Reported measurements

formula, source, defect level above the valence band [eV]
"Ge (acceptor, thermal and optical values agree, for Au)", experimental, 0.15
"Ge (acceptor, first ionization level (E1), for Fe)", experimental, 0.34
"Si (hole trap, for Fe_i-V complex (interstitial Fe, vacancy))", experimental, 0.5
"ZnS (single donor (0/+), for V)", experimental, 2.11
"Si (donor, substitutional, mean of 4 results, for Co)", experimental, 0.4
"Ge (acceptor, middle of three substitutional Cu levels, for Cu)", experimental, 0.33
"SiC (P63mc, 6H, deep boron-related level, for boron-related D center)", experimental, 0.58
"Si (acceptor (0/-), DLTS activation energy, for CuH complex)", experimental, 0.54